{"formula": "Si (double donor, neutral (0/+), ground state 1s(A1), isolated tetrahedral site, for Te)", "source": "experimental", "defect level below the conduction band [meV]": 198.8}
{"formula": "GaAs (donor, for Ge)", "source": "experimental", "defect level below the conduction band [meV]": 5.908}
{"formula": "GaN (donor, approximate, for Si)", "source": "experimental", "defect level below the conduction band [meV]": 33}
{"formula": "GaN (P63mc, film, wurtzite, deep donor, heavily Mg-doped, for Mg-N vacancy complex)", "source": "experimental", "defect level below the conduction band [meV]": 430}
{"formula": "Si (donor, 1s(A1) ground state, for As)", "source": "experimental", "defect level below the conduction band [meV]": 53.69}
{"formula": "SiC (P63mc, 6H, donor, hexagonal site, N_D 2.3e17 cm-3, for N)", "source": "experimental", "defect level below the conduction band [meV]": 94}
{"formula": "ZnO (donor, for Ga)", "source": "experimental", "defect level below the conduction band [meV]": 54.5}
{"formula": "Si (double donor, +/2+, for thermal donor D)", "source": "experimental", "defect level below the conduction band [meV]": 138.5}